Consider Cu₂HgSnSe₄, which has a bandgap of approximately 0.17 eV.

Ca₃Co₄Sn₁₃ has no bandgap: it is a metal.

Going from SrCdSnSe₄ to Cu₂BaSnSe₄, the bandgap rises from 1.54 eV to 1.72 eV.